compound & method & resistivity [μΩ cm] \\
\hline
Na (198 K) & experiment & 2.8 \\
C (graphite, pure graphite, given as conductivity, in the basal plane, 298 K) & experiment & 40 \\
Sb (293 K) & experiment & 39.4 \\
ZrC (Fm-3m, B1 (NaCl)) & experiment & 49 \\
PrN & experiment & 39.8 \\
Zn (298 K) & experiment & 5.75 \\
Bi (293 K) & experiment & 121 \\
In (conductivity, rounded to integer) & experiment & 7.69 \\
NbC0.47 (hexagonal, 293 K) & experiment & 154 \\
Pt0.8234Ru0.1766 & experiment & 42 \\
LaIn3 (Pm-3m, AuCu3 type, 300 K) & experiment & 15.7 \\
Fe (bcc, commercially pure iron) & experiment & 10 \\
Nb4AlC3 (ceramic, highly oriented (textured) sample, in the basal plane, 298 K) & experiment & 120 \\
MnHg (Pm-3m, CsCl type, approximate value, sample annealed from mixed powders, 273 K) & experiment & 50 \\
La1.94Sr0.06CuO4 (film, epitaxial on SrTiO3, in the basal plane, 300 K) & experiment & 700 \\
V3Ge (Pm-3n, β-W type, 298 K) & experiment & 89 \\